Table 1. Band-gap energy of some solids
Material	Eg (eV)
Y6Ge2.5S14	1.71
Pb5Ge3O11	3.2